By experiment, one obtains for ZnSe (F-43m, zincblende, 300 K) a unit cell of a = 5.664 Å.